- ZnO (film, 1.3e+17 carriers per cm³, acceptor, Sb-related, activation energy, p-type Sb-doped, 298-448 K, for Sb): defect level above the valence band (measured) 212 meV
- Si (for Fe-B pair): defect level above the valence band (measured) 100 meV
- Si (acceptor, for Al): defect level above the valence band (measured) 70.42 meV
- Al0.1Ga0.9As (film, Fe-related hole trap, apparent activation energy, LPE, for Fe): defect level above the valence band (measured) 560 meV
- Ge (acceptor, Au0 level, for Au, 20 to 300 K): defect level above the valence band (measured) 160 meV
- Ge (neutral acceptor, ionization energy, for In): defect level above the valence band (measured) 11.61 meV
- GaAs (acceptor, for Be, 5 K): defect level above the valence band (measured) 28 meV
- SiC (P63mc, 6H, acceptor, acceptor density 2e19 cm-3, for Al, 300 to 1300 K): defect level above the valence band (measured) 220 meV
- GaP (acceptor, Ga site, for Cd): defect level above the valence band (measured) 102.2 meV
- CdTe (2.8e+17 carriers per cm³, acceptor on Te site, N-doped p-type sample, for N): defect level above the valence band (measured) 57 meV
- Si ((++/+), hole trap activation energy, for vacancy): defect level above the valence band (measured) 110 meV
- CdS (acceptor, deeper of two listed levels, for P): defect level above the valence band (measured) 600 meV
- InP (acceptor, for Mg): defect level above the valence band (measured) 41 meV
- GaN (P63mc, film, wurtzite, acceptor, Mg on Ga site, approximate, for Mg, 298 K): defect level above the valence band (measured) 200 meV
- ZnSe (film, acceptor, shallow, corrected to unstrained ZnSe, for O): defect level above the valence band (measured) 84 meV
- Ge (substitutional acceptor, 0/-, for Tl): defect level above the valence band (measured) 13.5 meV
- InSb (acceptor, Cu0, for Cu, 4.2 to 300 K): defect level above the valence band (measured) 28 meV
- GaN (acceptor, Ga site, approximate, for Mg): defect level above the valence band (measured) 225 meV
- GaN (acceptor activation energy, approximate, for Mg): defect level above the valence band (measured) 250 meV
- InP (acceptor ionization energy, for Zn): defect level above the valence band (measured) 47.3 meV
- Si (acceptor, neutral, ground state, for In): defect level above the valence band (measured) 160 meV
- ZnO (film, wurtzite, acceptor, from donor-acceptor pair line assuming 40 meV donor, for N): defect level above the valence band (measured) 135 meV
- Si (double donor, ++/+, approximate, for Pt): defect level above the valence band (measured) 70 meV
- GaN (film, 5e+17 carriers per cm³, acceptor, NA 1.8e19, ND 3.8e17 cm-3, for Mg): defect level above the valence band (measured) 190 meV